Measured properties

By experiment, one obtains for MgO (valence-band plasmon) a bulk plasmon energy of 22.2 eV.
By experiment, one obtains for Al (most intense loss band) a bulk plasmon energy of 15 eV.
Measurements on In (loss from In 3d3/2 line) yield a bulk plasmon energy of 11.8 eV.
Measurements on Cr2GeC yield a bulk plasmon energy of 21.7 eV.
By experiment, one obtains for C (graphite, pi plasmon, approximate, peak of energy loss function) a bulk plasmon energy of 7 eV.
By experiment, one obtains for Ge (crystalline) a bulk plasmon energy of 16 eV.
By experiment, one obtains for C (graphite, pi electron plasmon, q perpendicular to c, in the basal plane) a bulk plasmon energy of 6.8 eV.
Measurements on TiTe2 (all 16 valence electrons, q parallel to c, along c) yield a bulk plasmon energy of 17.2 eV.
Measurements on PbS yield a bulk plasmon energy of 14.5 eV.
Measurements on Al2O3 (film, ALD film) yield a bulk plasmon energy of 22.1 eV.
By experiment, one obtains for As (rhombohedral, maximum of Im(-1/eps) from optical data) a bulk plasmon energy of 17.8 eV.
By experiment, one obtains for C60 (film, fullerite) a bulk plasmon energy of 28 eV.
By experiment, one obtains for Ba (film, peak of optically derived loss function Im(1/epsilon)) a bulk plasmon energy of 7 eV.
Measurements on Be yield a bulk plasmon energy of 18.5 eV.
Measurements on C (Fd-3m, diamond) yield a bulk plasmon energy of 33.75 eV.
Measurements on YBa2Cu4O8 (Y124, free carrier plasmon, not the valence plasmon, in the basal plane) yield a bulk plasmon energy of 1.4 eV.
Measurements on SiO2 (amorphous, film, 18 A film on Si(111)) yield a bulk plasmon energy of 22 eV.
By experiment, one obtains for Hg (solid) a bulk plasmon energy of 6.3 eV.
Measurements on Sn yield a bulk plasmon energy of 13.67 eV.
By experiment, one obtains for Si ((100) face) a bulk plasmon energy of 17 eV.
By experiment, one obtains for Sn a bulk plasmon energy of 14 eV.
Measurements on C60 (fullerene solid, pi+sigma plasmon) yield a bulk plasmon energy of 26.4 eV.
Measurements on KCl yield a bulk plasmon energy of 14 eV.
By experiment, one obtains for As (amorphous) a bulk plasmon energy of 16.69 eV.